Measured properties

composition & method & density [kg/m³] \\
\hline
LiI & experiment & 4016 \\
NaI (Tl-activated scintillator) & experiment & 3670 \\
Hg(CN)2 (298 K) & experiment & 3996 \\
TaC & experiment & 14800 \\
NaH2AsO4(H2O) (298 K) & experiment & 2530 \\
SiC (whisker, about 0.5 um diameter) & experiment & 3200 \\
TiO2 (brookite) & experiment & 4170 \\
Ho2Ti2O7 (Fd-3m) & experiment & 6940 \\
Ge (P43212, γ, tP12, metastable, decompressed from high pressure) & experiment & 5880 \\
Bi & experiment & 9804 \\
Sn (polycrystal, 99.98 wt% Sn, chill-cast) & experiment & 7280 \\
Al2O3 (sapphire, 300 K) & experiment & 3970 \\
C (Fd-3m, diamond, at STP) & experiment & 3500 \\
Li (293 K) & experiment & 534 \\
Mo2B5 (Mo2B5 type) & experiment & 7480 \\
Po (most common modification) & experiment & 9320 \\